What is the band gap of LaOs4As12? It has none, as it is a metal.

CeOs4P12 has a band gap of 0.3 eV.